Values from experiment

By experiment, one obtains for YFe11Ti (I4/mmm, ThMn12 type) a unit cell of a = 8.5 Å.